According to lab measurements, CuGaSe2 (I-42d, chalcopyrite) has a unit cell of a = 5.614 Å, c = 11.022 Å.